Experimental results

By experiment, one obtains for La0.9Sr0.1Ga0.8Ni0.2O3 (low oxygen partial pressure, for O) an activation energy of ionic conduction of 0.77 eV.

Measurements on NaBr (573 to 723 K) yield an activation energy of ionic conduction of 0.84 eV.

Measurements on Mg0.5Zr2(PO4)3 (P21/c, scandium tungstate type, approximate value, for Mg) yield an activation energy of ionic conduction of 0.84 eV.

Measurements on La9YbSi6O27 (P63/m, ceramic, apatite, total conductivity including grain boundaries, from sigma*T Arrhenius fit, for O) yield an activation energy of ionic conduction of 0.98 eV.